In the laboratory, Pb0.94La0.06(Zr0.65Ti0.35)0.985O3 (ceramic) shows a density of 7.86 g/cm³.
In the laboratory, Nd1.1Fe4B4 (tetragonal) shows a density of 7.18 g/cm³.